Measurements on Al (99.5% pure, annealed) yield a microindentation hardness of 20 kgf/mm². By experiment, one obtains for ZrGe2 a microindentation hardness of 880 kgf/mm².